Reported measurements

In the laboratory, C60 (solid C60 (fullerite), optical absorption) shows a pressure slope of the gap of -140 meV/GPa.

In the laboratory, GaP (F-43m, (100) minimum) shows a pressure slope of the gap of -17 meV/GPa.

In the laboratory, GaAs (direct gap at zone centre) shows a pressure slope of the gap of 117 meV/GPa.

In the laboratory, Si (indirect gap, 298 K) shows a pressure slope of the gap of -14.4 meV/GPa.